| formula | thermal conductivity [W/(cm K)], experimental |
|---|---|
| Ag (1000 K) | 3.75 |